Laboratory data

When Ba2Ti9O20 (P-1, triclinic, calculated from crystal data) is measured, the density is 4.61 g/cm³.
Researchers measured BaZnSnS4 (calculated from lattice parameters) and found that its density is 3.99 g/cm³.
When ZnS (sphalerite) is measured, the density is 4.05 g/cm³.
When Ti2O3 (hexagonal) is measured, the density is 4.486 g/cm³.